Values from experiment

Measurements on Al2O3 yield an optical gap of 8.7 eV.
Measurements on LiNbO3 (indirect, strongly reduced (oxygen-deficient) crystal, optical absorption) yield an optical gap of 3.45 eV.